Values from experiment

| compound | static permittivity, experimental |
|---|---|
| SrTiO3 (amorphous, film, approximate, at 100 kHz, 50 nm ALD film as deposited, Sr-rich (about 60 at% Sr/(Sr+Ti))) | 10 |